Laboratory data

| formula | quadrupole splitting [mm/s], lab-measured |
|---|---|
| Be3Al2Si6O18 (P6/mcc, powder, beryl (emerald), dilute Fe3+ impurity at Be site, natural Bahia emerald, for Fe, 298 K) | 0.3 |